[lab-measured] SiO2 (amorphous): Young's modulus = 74.6 GPa
[lab-measured] Si3N4 (ceramic, hexagonal, AS800 commercial grade with elongated grains, from average longitudinal and transverse lattice strains, 1648 K): Young's modulus = 339 GPa
[lab-measured] Fe0.9977W0.0023 (minor C, Si, Mn, 0.27% Ni impurities, 298 K): Young's modulus = 228 GPa
[lab-measured] SiC (298 K): Young's modulus = 469 GPa
[lab-measured] TiC: Young's modulus = 427 GPa
[lab-measured] W (bcc, along [111]): Young's modulus = 384.6 GPa
[lab-measured] YLiF4 (tetragonal, 300 K): Young's modulus = 75 GPa
[lab-measured] Gd3Ga5O12 (Ia-3d, garnet): Young's modulus = 222 GPa